Experiments find that GaAs (n-type, after heat treatment at 250 C, ideality factor 1.01, with Au) has a Schottky barrier for electrons of 0.82 eV.

Experiments find that Si (n-type, with NbSi2) has a Schottky barrier for electrons of 0.63 eV.

Experiment gives Al2O3 (film, thermal oxide, counterelectrode interface, with Mg, 77 K) a Schottky barrier for electrons of 2 eV.

Experiment gives Si (film, 2e+17 carriers per cm³, n-type epitaxial layer, ideality factor 1.09, with Ti) a Schottky barrier for electrons of 0.48 eV.

Experiment gives GaAs (n-type, HCl:H2O cleaned, as-deposited contact, with Al) a Schottky barrier for electrons of 0.78 eV.

Experiment gives Si (n-type, highest reported value, with IrSi3) a Schottky barrier for electrons of 0.94 eV.

Experiment gives In0.53Ga0.47As (typical value, lattice-matched to InP, with Au) a Schottky barrier for electrons of 0.2 eV.

Experiment gives InP ((100) face, As-stabilized (2x4) surface, chemisorbed As, with Ag) a Schottky barrier for electrons of 0.38 eV.

Experiments find that SiC (P63mc, 6H, ex-situ measurement, with Cr) has a Schottky barrier for electrons of 1.15 eV.

Experiments find that GaN ((0001) face, laterally homogeneous, image-force corrected, with Ag) has a Schottky barrier for electrons of 0.95 eV.

Experiments find that InSb (n-type, with Ag, 77 K) has a Schottky barrier for electrons of 0.18 eV.

Experiment gives Ge ((100) face, n-type Ge, no interlayer, with NiGe) a Schottky barrier for electrons of 0.6 eV.